Values from experiment

| formula | melting point [°C], measured |
|---|---|
| SbI3 (AsI3 type) | 170 |
| Ti (β) | 1670 |
| As2S3 | 300 |
| Ti(NO3)4 | 56 |